Measured properties

As measured, Sc2O3 is found to have a bulk modulus of 154 GPa.